{"formula": "NaCl (high impurity concentration limit, for Sr, 773 to 1003 K)", "source": "measured", "diffusion prefactor D0 [cm²/s]": 0.0076}
{"formula": "Mg (chemical diffusion, dilute solute, for Be, 773 to 873 K)", "source": "measured", "diffusion prefactor D0 [cm²/s]": 8.1}
{"formula": "Ti (Im-3m, β, H2 at 760 mm Hg, for H, 1073 to 1273 K)", "source": "measured", "diffusion prefactor D0 [cm²/s]": 0.0019}
{"formula": "Ti (polycrystal, β, lower-energy term of two, for Mn, 1173 to 1873 K)", "source": "measured", "diffusion prefactor D0 [cm²/s]": 0.0061}
{"formula": "Fe0.99Sb0.01 (chemical interdiffusion, for Sb, 1053 to 1223 K)", "source": "measured", "diffusion prefactor D0 [cm²/s]": 640}
{"formula": "Ge (chemical diffusion, for H, 1073 to 1183 K)", "source": "measured", "diffusion prefactor D0 [cm²/s]": 0.0027}
{"formula": "AgAu (50-50 alloy, tracer diffusion, for Au)", "source": "measured", "diffusion prefactor D0 [cm²/s]": 0.12}
{"formula": "Nb (bcc, dilute limit, highest of three temperature ranges, for H)", "source": "measured", "diffusion prefactor D0 [cm²/s]": 0.001}
{"formula": "Zr (α, for N, 923 to 1123 K)", "source": "measured", "diffusion prefactor D0 [cm²/s]": 0.15}
{"formula": "Pd0.9Ni0.1 (for T)", "source": "measured", "diffusion prefactor D0 [cm²/s]": 0.0043}
{"formula": "Cu0.52Zn0.48 (for Cu, 770 to 1090 K)", "source": "measured", "diffusion prefactor D0 [cm²/s]": 0.011}
{"formula": "CoO (for Co, 1173 to 1623 K)", "source": "measured", "diffusion prefactor D0 [cm²/s]": 0.0052}
{"formula": "TiC0.97 (for C, 1773 to 2973 K)", "source": "measured", "diffusion prefactor D0 [cm²/s]": 7}
{"formula": "Ag (for Ag)", "source": "measured", "diffusion prefactor D0 [cm²/s]": 0.46}
{"formula": "Pb (self-diffusion, for Pb)", "source": "measured", "diffusion prefactor D0 [cm²/s]": 1.4}
{"formula": "Ni (Fm-3m, fcc, 0.7-3.7 at.% Al, for Al, 1423 to 1523 K)", "source": "measured", "diffusion prefactor D0 [cm²/s]": 1.9}
{"formula": "Al0.903Ag0.097 (for Ag, 673 to 868 K)", "source": "measured", "diffusion prefactor D0 [cm²/s]": 0.39}
{"formula": "Ti (polycrystal, β, first of two Arrhenius terms, for Cr, 1223 to 1873 K)", "source": "measured", "diffusion prefactor D0 [cm²/s]": 0.005}
{"formula": "Fe (δ, self-diffusion, for Fe)", "source": "measured", "diffusion prefactor D0 [cm²/s]": 2}
{"formula": "Na (first of two exponential terms, for Na, 195 to 371 K)", "source": "measured", "diffusion prefactor D0 [cm²/s]": 0.0057}
{"formula": "Cu (chemical diffusion, at 0 at% Si, for Si, 973 to 1073 K)", "source": "measured", "diffusion prefactor D0 [cm²/s]": 0.037}
{"formula": "Co0.9974Si0.0026 (for Co, 1051 to 1321 K)", "source": "measured", "diffusion prefactor D0 [cm²/s]": 0.5}
{"formula": "InSb (concentration dependence not accounted for, for Cd)", "source": "measured", "diffusion prefactor D0 [cm²/s]": 1.3}
{"formula": "CsF (Fm-3m, NaCl structure, for Cs, 753 to 913 K)", "source": "measured", "diffusion prefactor D0 [cm²/s]": 3.1}